Experimental results

La (P63/mmc, dhcp, 300 K) by measurement -> bulk modulus 27.9 GPa
CaF2 by measurement -> bulk modulus 82 GPa